Experimental results

compound, source, melting point [°C]
"Si (Fd-3m, diamond)", experimental, 1421
BaAl2O4 (hexagonal), experimental, 1827